Laboratory data

## Cd (value at 0 K)
Experimental results
work function: 4.1 eV

## W ((320) face)
Experimental results
work function: 4.4 eV

## Ru (P63/mmc, (11-24) face, hcp)
Experimental results
work function: 4.52 eV

## Au (clean metal electrode)
Experimental results
work function: 5.1 eV

## W (Im-3m, A2)
Experimental results
work function: 4.51 eV

## Os (polycrystal, Richardson value with fitted prefactor)
Experimental results
work function: 6 eV

## Al (clean surface at 1e-10 Torr)
Experimental results
work function: 4.25 eV

## W ((111) face)
Experimental results
work function: 4.44 eV

## W ((610) face, 78 K)
Experimental results
work function: 4.43 eV

## Cu (average of reported values)
Experimental results
work function: 4.45 eV

## W ((310) face, Richardson plot work function, ribbon surface within 1 deg of (310))
Experimental results
work function: 4.31 eV

## Pd
Experimental results
work function: 5.62 eV

## Y (Richardson value)
Experimental results
work function: 3.27 eV

## Ag
Experimental results
work function: 4.52 eV

## Zn (hcp)
Experimental results
work function: 4.3 eV

## Re
Experimental results
work function: 4.98 eV